Values from experiment

compound	unit cell (experimental)
(NH4)2MnCl4(H2O)2 (tetragonal)	a = 7.51 Å, c = 8.24 Å
SmH3 (P-3c1, HoH3 type)	a = 6.57 Å, c = 6.8 Å